{"formula": "PbS (for Cu, 423 to 723 K)", "source": "measured", "activation energy of diffusion [eV]": 0.36}
{"formula": "CaF2 (Fm-3m, fluorite, extrinsic, Sm-doped, for F)", "source": "measured", "activation energy of diffusion [eV]": 0.53}
{"formula": "Co3O4 (polycrystal, for O, 1103 to 1133 K)", "source": "measured", "activation energy of diffusion [eV]": 7.6}
{"formula": "Lu (hcp, dilute limit, for H)", "source": "measured", "activation energy of diffusion [eV]": 0.57}
{"formula": "CaMgSi2O6 (diopside, QFM oxygen buffer, for Ce, in the basal plane)", "source": "measured", "activation energy of diffusion [eV]": 4.7987}
{"formula": "V (Im-3m, bcc, dilute limit, for H)", "source": "measured", "activation energy of diffusion [eV]": 0.045}
{"formula": "SiO2 (amorphous, film, thermally grown film, Na+ drift, trapping excluded, for Na, 313 to 373 K)", "source": "measured", "activation energy of diffusion [eV]": 0.7}
{"formula": "Au (fcc, self-diffusion, for Au)", "source": "measured", "activation energy of diffusion [eV]": 1.76}